Experimental results

composition & method & core-level binding energy [eV] \\
\hline
AlF3 (powder, η, Al 2s, main species, referenced to Au 4f7/2 at 84 eV, for Al) & experiment & 123.1 \\
Zn (2s, for Zn) & experiment & 1194 \\
Fe (3s, apparently relative to vacuum level, for Fe) & experiment & 96.06 \\
Tl (5d3/2, for Tl) & experiment & 16 \\
In2O3 (film, 4d, relative to pseudo-Fermi edge, for In) & experiment & 18 \\
La0.5Sr0.5Fe0.8Ga0.2O3 (film, Sr 3d5/2, lowest-energy component from curve fit, oxygen-deficient (3-delta), for Sr) & experiment & 131.8 \\
ZnSe (2p3/2, for Zn) & experiment & 1022.4 \\
Ga (2s, for Ga) & experiment & 1299 \\
Pt(NH3)2Cl2 (Pt 4f7/2, for Pt) & experiment & 73.9 \\
Na2PdCl4 (3d5/2, for Pd) & experiment & 338 \\
Cd (3p3/2, for Cd) & experiment & 618.2 \\
Ba (3s, for Ba) & experiment & 1293 \\